GaS was studied experimentally, and its band gap equals 2.53 eV.

ZnSiAs2 (I-42d, pseudodirect, E perpendicular to c, photoconductivity, 300 K) was studied experimentally, and its band gap equals 1.74 eV.